Values from experiment

Q: What transition pressure has been measured for ZnTe (first of two listed transitions)?
A: 9.6 GPa.

Task: give the experimental result for Pb (Fm-3m, fcc, to hcp; lower stability limit of new phase, 298 K).
Answer: transition pressure 13.9 GPa